Values from experiment

Task: give the experimental result for Li2IrO3 (Cccm, γ, for Ir).
Answer: effective paramagnetic moment 1.6 μB

Task: give the experimental result for Pt0.9975Mn0.0025 (dilute spin-glass alloy, above freezing temperature, for Mn).
Answer: effective paramagnetic moment 6.2 μB

Q: What effective paramagnetic moment has been measured for RuO2 (for Ru, 298 K)?
A: 0.78 μB.

Task: give the experimental result for Os(NH3)5BrI2 (for Os, 298 K).
Answer: effective paramagnetic moment 1.6 μB

Q: What effective paramagnetic moment has been measured for CeFe4P12 (Im-3, filled skutterudite, from weakly temperature-dependent susceptibility, per formula unit, for Ce, 298 K)?
A: 1.07 μB.

Task: give the experimental result for Ta6Br15 (per Ta6 cluster, not per Ta atom, for Ta, 222 K).
Answer: effective paramagnetic moment 1.73 μB

Q: What effective paramagnetic moment has been measured for ReI (for Re)?
A: 0.6 μB.

Q: What effective paramagnetic moment has been measured for GdPd3 (Pm-3m, AuCu3 type, for Gd)?
A: 8 μB.

Q: What effective paramagnetic moment has been measured for Np3Se5 (for Np)?
A: 3.2 μB.

Q: What effective paramagnetic moment has been measured for HoIn3 (Pm-3m, AuCu3 type, for Ho)?
A: 10.65 μB.

Task: give the experimental result for Dy2O3 (for Dy, 298 K).
Answer: effective paramagnetic moment 10.5 μB

Task: give the experimental result for Pt0.975Mn0.025 (dilute Mn in Pt, fitted above spin-glass freezing, up to 4.2 K, for Mn).
Answer: effective paramagnetic moment 5.3 μB

Task: give the experimental result for Er4Au (amorphous, splat-cooled foil, high-temperature Curie-Weiss fit, for Er).
Answer: effective paramagnetic moment 9.5 μB

Q: What effective paramagnetic moment has been measured for YbOs2Si2 (for Yb)?
A: 4.38 μB.

Q: What effective paramagnetic moment has been measured for TbNiSi2 (Cmcm, CeNiSi2 type, for Tb)?
A: 9.84 μB.

Q: What effective paramagnetic moment has been measured for Fe (α, for Fe)?
A: 3.2 μB.